Laboratory data

When TbAg2In (for Tb, 1.6 K) is measured, the ordered moment is 5.6 μB.
Researchers measured TbCu2Ge2 (low temperature, for Tb) and found that its ordered moment is 8.46 μB.
Researchers measured CeIn3 (Pm-3m, AuCu3 type, for Ce) and found that its ordered moment is 0.65 μB.
Researchers measured Fe2SiO4 (Pnma, fayalite, M1 site, canted, for Fe, 35 K) and found that its ordered moment is 2.6 μB.
Researchers measured TbNi2B2C (staggered ordered moment, for Tb, in the basal plane) and found that its ordered moment is 7.8 μB.
When URhSi (for U) is measured, the ordered moment is 0.5 μB.
Researchers measured MnAs (P63/mmc, NiAs type, antiparallel to Mn moment, ferromagnetic state, for As) and found that its ordered moment is 0.23 μB.
Researchers measured Y2Fe13.72Si0.28B (P42/mnm, 8j2 site, for Fe, 8 K) and found that its ordered moment is 3.3 μB.
Researchers measured MnPt3 (Pm-3m, Cu3Au type, ordered state, for Pt) and found that its ordered moment is 0.26 μB.
Researchers measured Th2Fe17N2.4 (18h site, for Fe, 85 K) and found that its ordered moment is 2.15 μB.
Researchers measured Ni2MnGa (powder, for Mn, 220 K) and found that its ordered moment is 3.05 μB.
When Er3Cu4Si4 (Immm, powder, Gd3Cu4Ge4 type, Er(4e) site, in ac-plane, incomplete short-range order, for Er, 1.5 K) is measured, the ordered moment is 4.4 μB.
When NdCo2.5Fe1.5B (6i site, for Co, 2 K) is measured, the ordered moment is 0.8 μB.
Researchers measured FePd3 (ordered, for Pd) and found that its ordered moment is 0.42 μB.
When Gd2Cl3 (Gd1 site (octahedra bases), not saturated at 14.5 K, for Gd, 14.5 K) is measured, the ordered moment is 5.5 μB.
Researchers measured Mn3Pt (atomically ordered, for Mn, 77 K) and found that its ordered moment is 3 μB.
Researchers measured Nd2Fe12Si2BH1.9 (P42/mnm, 4c site, for Fe, 2 K) and found that its ordered moment is 2.4 μB.
Researchers measured Mn3.5Co0.5N (Pm-3m, powder, antiperovskite, Mn(I), 3c site, collinear ferrimagnetic phase, for Mn, 300 K) and found that its ordered moment is 1.15 μB.
Researchers measured Mn3.4Sn (P63/mmc, D0_19 (Ni3Sn type), for Mn, 298 K) and found that its ordered moment is 2.4 μB.
When Th2Fe17 (6c site, for Fe, 85 K) is measured, the ordered moment is 2.81 μB.
When YFe10V2 (I4/mmm, ThMn12 type, 8j site, for Fe, 298 K) is measured, the ordered moment is 1.7 μB.
Researchers measured TbCo4B (1b site, for Tb, 4.5 K) and found that its ordered moment is 7.4 μB.
When FeTa2O6 (P42/mnm, for Fe) is measured, the ordered moment is 4.08 μB.
When Ni3Mn (atomically ordered alloy, approximate value, for Mn) is measured, the ordered moment is 3.15 μB.